Reported measurements

Experiment gives Mg3Nd (Fm-3m, Fe3Al type (D0_3)) a unit cell of a = 7.391 Å.
Experiment gives LiMn1.5Zn0.5O4 (P213, powder, cation-ordered spinel, nominal composition) a unit cell of a = 8.182 Å.